Reported measurements

When CuCl (nantokite, 298 K) is measured, the formation enthalpy is -137.2 kJ/mol. When NiS (298 K) is measured, the formation enthalpy is -87.864 kJ/mol. Researchers measured PdO and found that its formation enthalpy is -120 kJ/mol. Researchers measured Fe2SiO4 (Mg2SiO4 type, 298 K) and found that its formation enthalpy is -1448 kJ/mol. Researchers measured TiO2 (298 K) and found that its formation enthalpy is -941.6 kJ/mol. Researchers measured PI3 (relative to white phosphorus, 298 K) and found that its formation enthalpy is -46 kJ/mol. When Fe2O3 (hematite, 298 K) is measured, the formation enthalpy is -825.71 kJ/mol. Researchers measured Na2O2 (298 K) and found that its formation enthalpy is -531.2 kJ/mol. When Al2SiO5 (kyanite, 298.15 K) is measured, the formation enthalpy is -2591.7 kJ/mol. When FeSO4(H2O)7 (monoclinic, 298 K) is measured, the formation enthalpy is -3014.6 kJ/mol. Researchers measured Sn (Fd-3m, gray, relative to white tin, 298 K) and found that its formation enthalpy is -2.1 kJ/mol. Researchers measured VI3 (hexagonal, 298 K) and found that its formation enthalpy is -280.33 kJ/mol. When CoSi (298 K) is measured, the formation enthalpy is -100.8 kJ/mol. Researchers measured Ge3N4 (298 K) and found that its formation enthalpy is -65.27 kJ/mol. Researchers measured Sr(ClO4)2 (298 K) and found that its formation enthalpy is -762.79 kJ/mol. Researchers measured AlI3 (hexagonal, 298 K) and found that its formation enthalpy is -309.2 kJ/mol. When Al(OH)3 (gibbsite, 298 K) is measured, the formation enthalpy is -1288.7 kJ/mol. When Na2UO4 (α, 298.15 K) is measured, the formation enthalpy is -1897.7 kJ/mol. Researchers measured TeBr4 (298 K) and found that its formation enthalpy is -190 kJ/mol. When GeO2 (precipitated) is measured, the formation enthalpy is -589.94 kJ/mol. When Ca10(PO4)6F2 (apatite) is measured, the formation enthalpy is -13843 kJ/mol. Researchers measured Re2O7 and found that its formation enthalpy is -1230 kJ/mol. Researchers measured MoC (simple hexagonal, 298 K) and found that its formation enthalpy is -8.4 kJ/mol. When ZrC (298 K) is measured, the formation enthalpy is -188.28 kJ/mol.